In the laboratory, (K0.77Na0.16Ba0.05)Mg3(Al1.05Si2.95)O10(OH)0.7F1.3 (phlogopite 1M) shows a unit cell of a = 5.308 Å, b = 9.19 Å, c = 10.155 Å.
According to lab measurements, CaAl2(PO4)2(OH)2 (gatumbaite) has a unit cell of a = 6.907 Å, b = 5.095 Å, c = 10.764 Å.
In the laboratory, NiOOH (α) shows a unit cell of a = 2.81 Å.
In the laboratory, HgCr2Se4 (Fd-3m, spinel, 298 K) shows a unit cell of a = 10.753 Å.
In the laboratory, Bi3Se2Te (bulk) shows a unit cell of c = 23.25 Å.
In the laboratory, MgAlBO4 (sinhalite) shows a unit cell of a = 4.328 Å, b = 9.878 Å, c = 5.675 Å.
According to lab measurements, Pu0.8U0.2 (tetragonal) has a unit cell of a = 10.73 Å, c = 10.44 Å.
In the laboratory, Ni3Ta (polycrystal, orthorhombic, phase within multiphase Ni-Al-Ta alloy, dissolves about 2-3 at.% Al) shows a unit cell of a = 5.088 Å.
In the laboratory, ZnSb (orthorhombic) shows a unit cell of a = 6.218 Å, b = 7.741 Å, c = 8.115 Å.
According to lab measurements, NiS (millerite) has a unit cell of a = 9.62 Å, c = 3.16 Å.
In the laboratory, Tl2Co2(SO4)3 (P213, langbeinite) shows a unit cell of a = 10.033 Å.
According to lab measurements, YBa2Cu3O6 (tetragonal, after catalytic use at low oxygen pressure, oxygen content estimated from cell) has a unit cell of c = 11.834 Å.